compound & method & refractive index \\
\hline
SiO2 (at 1000 nm, α, quartz, along c) & experiment & 1.5 \\
KAlSi3O8 (at 589 nm, sanidine, greatest principal value) & experiment & 1.5 \\
CaCO3 (R-3c, at 3324 nm, calcite, along c, 293 K) & experiment & 1.5 \\
ZnO (approximate) & experiment & 2 \\
Al2Si2O5(OH)4 (at 589 nm, livesite, single value for birefringent mineral) & experiment & 1.5 \\
Be2SiO4 (R-3, at 589 nm, phenakite, least principal value) & experiment & 1.7 \\
LiNbO3 (at 587.56 nm, congruent composition, Li/Nb = 0.946, in the basal plane) & experiment & 2.3 \\
CdS (at 1150 nm, in the basal plane) & experiment & 2.3 \\
GaAs (at 1150 nm) & experiment & 3.4 \\
Bi2TeO5 (Aem2, at 589 nm, smirnite, greatest principal value) & experiment & 2.5 \\
SiC (at 589 nm, moissanite, in the basal plane) & experiment & 2.6 \\
MnF2 (at 589 nm, tetragonal, greatest principal value) & experiment & 1.5 \\
FeTa2O6 (P42/mnm, at 671 nm, tapiolite, natural mineral, along c) & experiment & 2.4 \\
KH2PO4 (tetragonal, along c) & experiment & 1.5 \\
MnSn(OH)6 (P42/n, at 589 nm, tetrawickmanite, along c) & experiment & 1.7 \\
MgSO4(H2O)4 (at 589 nm, middle principal value) & experiment & 1.5 \\